Laboratory data

Measurements on Fe3O4 (Fd-3m, magnetite) yield a Curie temperature of 575 °C.
By experiment, one obtains for Mg1.5FeV0.5O4 (Fd-3m, spinel, slowly cooled) a Curie temperature of 54 °C.
Measurements on Fe4N yield a Curie temperature of 490 °C.
Measurements on MnP (orthorhombic) yield a Curie temperature of 25 °C.
By experiment, one obtains for Ni1.4Fe1.6O4 (Fd-3m, spinel) a Curie temperature of 525 °C.
By experiment, one obtains for Fe (approximate, metallic iron grains in lunar rock and fines) a Curie temperature of 780 °C.
Measurements on Y1.88Eu0.20Ca0.92Fe4.08Ge0.92O12 (Ia-3d, film, garnet, nominal composition, LPE film) yield a Curie temperature of 195 °C.
Measurements on Fe2O3 (maghemite, approximate) yield a Curie temperature of 600 °C.
Measurements on Ni0.82Co0.18 yield a Curie temperature of 570 °C.
Measurements on Fe3Si (ordered cubic, approximate) yield a Curie temperature of 600 °C.
Measurements on Y3Fe5O12 (garnet) yield a Curie temperature of 277 °C.
Measurements on FeCr2O4 (spinel) yield a Curie temperature of -185 °C.
Measurements on Fe0.651Ni0.349 (36 wt% Ni, approximate composition) yield a Curie temperature of 250 °C.
By experiment, one obtains for Fe (99.9% Fe carbonyl iron, sintered) a Curie temperature of 770 °C.
By experiment, one obtains for BaZnFe6O11 (R-3m, Y-type hexagonal ferrite) a Curie temperature of 135 °C.
Measurements on Fe0.737Si0.166Al0.097 (sendust, 9.6 wt% Si, 5.4 wt% Al) yield a Curie temperature of 500 °C.